Measured properties

formula, source, band gap [eV]
"C (Fd-3m, diamond, CVD-grown)", measured, 5.45
"GaP (indirect, optical absorption, 298 K)", measured, 2.2